In the laboratory, MnO (P63/mmc, B8 (NiAs), paramagnetic insulator, first-order, to high-conductivity low-moment phase, 6.6% volume decrease, 298 K) shows a transition pressure of 105 GPa.